Table 9. Band gap of some solids
Material	E_g (eV)
Ta₂Si	0
BaTa₂O₆	4.1